Laboratory data

NH4Al(SO4)2(H2O)12 (cubic, 298 K) | experimental | density 1.642 g/cm³
NaAlSi2O6(H2O) (analcime, printed as specific gravity) | experimental | density 2.2 g/cm³
ZrSiO4 (I41/amd, zircon, 298 K) | experimental | density 4.7 g/cm³
Er6CoGe2S14 (hexagonal, calculated from lattice parameters) | experimental | density 5.888 g/cm³
Kr (fcc, 85 K) | experimental | density 3 g/cm³
Ni0.922Si0.078 (furnace-cooled from 1273 K, 293 K) | experimental | density 8.66 g/cm³
K2TiSi6O15 (davanite, calculated from X-ray cell) | experimental | density 2.754 g/cm³
NpCl4 (given as specific gravity) | experimental | density 4.92 g/cm³
FePO4 (Pnma, η) | experimental | density 3.75 g/cm³
Ca3Al2O6 (cubic, 298 K) | experimental | density 3.038 g/cm³
BeAl2O4 (Ti-doped) | experimental | density 3.69 g/cm³
P (white, 293 K) | experimental | density 1.828 g/cm³
ZnSO4(H2O)7 (goslarite) | experimental | density 1.98 g/cm³
LiI (cubic) | experimental | density 4.08 g/cm³
ZnGeAs2 (I-42d, chalcopyrite, 298 K) | experimental | density 5.325 g/cm³
SrSiF6(H2O)2 (P21/c, monoclinic) | experimental | density 2.99 g/cm³
Ti2S3 (298 K) | experimental | density 3.56 g/cm³
Te(OH)6 | experimental | density 3.158 g/cm³
CaZrSi3O9(H2O)3 (R32, calciohilairite) | experimental | density 2.68 g/cm³
CaS5(CaS2O3)(Ca(OH)2)6(H2O)20 (P21/c, bazhenovite) | experimental | density 1.845 g/cm³
Lu1.8Y0.2SiO5 (Ce-doped scintillator) | experimental | density 7.1 g/cm³
(H3O)2(UO2AsO4)2(H2O)6 (troegerite) | experimental | density 3.3 g/cm³
Mg2TiO4 (298 K) | experimental | density 3.53 g/cm³
Hf (298 K) | experimental | density 13.28 g/cm³